composition & method & bond length [Å] \\
\hline
NaWO3 (Pm-3m, cubic perovskite, for Na-O) & experiment & 2.73 \\
RbAlSi3O8 (feldspar, mean over 9 oxygen neighbours, for Rb-O) & experiment & 3.08 \\
NdFe12B6 (shortest Fe-Fe, Fe 16(h) site, for Fe-Fe) & experiment & 2.38 \\
MnS (six-coordinate structure, for Mn-S) & experiment & 2.61 \\
LiAlSi2O6 (mean Si-O distance in the silicate tetrahedra, for Si-O) & experiment & 1.618 \\
WTe2 (CdX2 type (layered), for W-Te) & experiment & 2.76 \\
Mg6MnO8 (Fm-3m, two shorter of six bonds, for Mg-O) & experiment & 2.095 \\
MnP4 (triclinic 2-layer (2L), average, P atoms with two P neighbours, for P-P) & experiment & 2.216 \\
Na3CuF6 (for Cu-F) & experiment & 1.89 \\
Y3Fe5O12 (Ia-3d, garnet, octahedral (a) site Fe3+, for Fe-O) & experiment & 2.01 \\
Sc2O3 (Ia-3, Mn2O3 type, mean distance, six-coordinate metal, for Sc-O) & experiment & 2.12 \\
RbMnCl3(H2O)2 (Pcca, α, bridging Cl(1) site, for Mn-Cl) & experiment & 2.549 \\
ErFeO3 (Pnma, shortest rare earth-O distance, for Er-O) & experiment & 2.217 \\
Nb3Br8 (R-3m, β, within Nb3 triangle, for Nb-Nb) & experiment & 2.88 \\
YPO4 (for Y-O) & experiment & 2.313 \\
Pr2Hf3(MoO4)9 (average, second Hf-O polyhedron, for Hf-O) & experiment & 2.07 \\
Na2Si2O5 (β, average, bridging O (Si-O-Si), for Si-O) & experiment & 1.64 \\
HgTe (deduced from lattice constant, for Hg-Te) & experiment & 2.798 \\
MnBr2(H2O)2 (C2/m, CoCl2·2H2O type, monoclinic, longer of two Mn-Br distances in chain, for Mn-Br, 298 K) & experiment & 2.741 \\
NbSe3 (P21/m, NbSe3 type, monoclinic, Nb II-Se(1), cap, for Nb-Se) & experiment & 2.857 \\
EuPt2Si2 (I4/mmm, ThCr2Si2 type, for Pt-Si) & experiment & 2.44 \\
NH3B3H7 (P21/c, low-temperature form, for B-N, 193 K) & experiment & 1.581 \\
K2PtCl6 (Fm-3m, K2PtCl6 type, for Pt-Cl) & experiment & 2.33 \\
Ba3(PO4)2 (12-coordinated Ba1 site, shorter of two sets of 6 O, for Ba-O) & experiment & 2.8 \\